Values from experiment

Task: give the experimental result for Fe (α, isothermal, 1058 K).
Answer: bulk modulus 127.5 GPa

Q: What bulk modulus has been measured for MgAl2O4 (adiabatic, 300 K)?
A: 209.9 GPa.

Task: give the experimental result for SiO2 (quartz).
Answer: bulk modulus 37.12 GPa

Task: give the experimental result for LiCl (Fm-3m, rock salt, isothermal, 300 K).
Answer: bulk modulus 26.95 GPa